Reported measurements

composition	thermal conductivity (lab-measured) [W/(cm K)]
NaCl (300 K)	0.0661